Experimental results

Sm2(SO4)3(H2O)8 (monoclinic) by measurement -> unit cell a = 13.59 Å, b = 6.77 Å, c = 18.35 Å
CsNCO (I4/mcm, tetragonal, 298 K) by measurement -> unit cell a = 6.71 Å, c = 8.04 Å
TaP (β, β-NbP type) by measurement -> unit cell a = 3.33 Å, c = 11.39 Å
Na8Al6Si6O24(SO4) (nosean, sodalite type) by measurement -> unit cell a = 9.05 Å
Tl2Mo6Te6 (P63/m) by measurement -> unit cell a = 9.44 Å, c = 4.59 Å
CoNiSn (P63/mmc, NiAs type) by measurement -> unit cell a = 4.09 Å
CrGe (P213, FeSi type (B20)) by measurement -> unit cell a = 4.79 Å
KAlSi3O8 (maximum microcline, authigenic, Pontiskalk, Al/Si order index 86%) by measurement -> unit cell a = 8.57 Å, b = 12.96 Å, c = 7.22 Å
PuAu3 (hexagonal) by measurement -> unit cell a = 12.72 Å, c = 9.21 Å
TaOs (P42/mnm, σ) by measurement -> unit cell a = 9.93 Å, c = 5.19 Å
Ag3Sb by measurement -> unit cell a = 2.99 Å, c = 4.82 Å
AgNbO3 (powder, orthorhombic perovskite, 298 K) by measurement -> unit cell a = 15.65 Å, b = 5.55 Å, c = 5.61 Å
KCl (Fm-3m, NaCl type) by measurement -> unit cell a = 6.27 Å
PbSiO3 (monoclinic) by measurement -> unit cell a = 12.27 Å, b = 7.03 Å, c = 11.28 Å
Lu4Rh7Ge6 (Im-3m, U4Re7Si6 type) by measurement -> unit cell a = 8.24 Å
Ni3.08Sn4 by measurement -> unit cell a = 12.2 Å, b = 4.06 Å, c = 5.22 Å
Ni2P (P-62m, Ni2P type, annealed at 700 C, with Ni5P4) by measurement -> unit cell a = 5.86 Å, c = 3.39 Å
Ga2Te3 (F-43m, disordered-vacancy zincblende type) by measurement -> unit cell a = 5.87 Å
LaS (fcc monochalcogenide) by measurement -> unit cell a = 5.85 Å
Co (cph) by measurement -> unit cell a = 2.51 Å
Ca2SiO4 (β (larnite)) by measurement -> unit cell a = 9.31 Å, b = 6.76 Å, c = 5.51 Å
PtSi (orthorhombic) by measurement -> unit cell a = 5.59 Å, b = 5.93 Å, c = 3.6 Å
NaV(HPO4)2 by measurement -> unit cell a = 8.43 Å, b = 9.71 Å, c = 22.13 Å
KBr (fcc, 298 K) by measurement -> unit cell a = 6.6 Å
NH4B(CN)4 (tetragonal) by measurement -> unit cell a = 7.13 Å, c = 14.74 Å
Lu2FeGa8 (P4/mmm, Ho2CoGa8 type) by measurement -> unit cell a = 4.2 Å, c = 11 Å
SiC (β, face-centered cubic) by measurement -> unit cell a = 4.36 Å
NiSO4 by measurement -> unit cell a = 6.34 Å, b = 7.84 Å, c = 5.16 Å
CoO (Fm-3m, rock-salt, high and intermediate temperatures, above 284 K) by measurement -> unit cell a = 4.26 Å
Tb2O2Bi (pristine, no excess oxygen) by measurement -> unit cell c = 13.33 Å
Co2HfGa (Heusler) by measurement -> unit cell a = 6.03 Å
Cr3Si (cubic) by measurement -> unit cell a = 4.55 Å